Researchers measured BeO (isothermal, 298 K) and found that its bulk modulus is 220.1 GPa.
Researchers measured Al (fcc, 298 K) and found that its bulk modulus is 75.86 GPa.